For CuAlTe₂, $E_g$ = 2.06 eV. NpAl₂ is metallic, so its bandgap is 0 eV.